Values from experiment

Experiments find that Na8Al6Si6O24Cl2 (sodalite) has a density of 2.25 g/cm³.